Experiment gives TiB2 (ceramic, 40 N load) a Knoop hardness of 17 GPa.
Experiments find that C (Fd-3m, (111) face, diamond, type I, 1 kg load, along [112], 298 K) has a Knoop hardness of 62 GPa.
Experiments find that Ge10As40Se50 (amorphous) has a Knoop hardness of 1.1 GPa.
Experiments find that SiC (ceramic, mixed 4H and 6H, 100 g load, 1 wt% C added, 0.38 wt% O in powder) has a Knoop hardness of 27 GPa.